Measurements on Co3Mo (hP8) yield a unit cell of a = 5.13 Å. Measurements on Ce2(WO4)3 (monoclinic) yield a unit cell of a = 11.59 Å, b = 11.69 Å, c = 7.79 Å. Measurements on BPO4 (P3121, low-quartz, prepared under high pressure) yield a unit cell of a = 4.47 Å, c = 9.93 Å. By experiment, one obtains for Cs4InSbBr12 (tetragonal, distorted K2PtCl6 type, 294 K) a unit cell of a = 7.67 Å, c = 10.85 Å. Measurements on Te2O5 yield a unit cell of a = 5.37 Å, b = 4.7 Å, c = 7.96 Å. By experiment, one obtains for Cr(NH3)6CuCl5 (Fd-3c) a unit cell of a = 22.24 Å. By experiment, one obtains for Cs2Mo6S6 (P63/m, powder, Tl2Mo6Se6 type) a unit cell of a = 9.27 Å, c = 4.42 Å. Measurements on YFe2O4 (R-3m, (1,1)-type) yield a unit cell of c = 24.81 Å.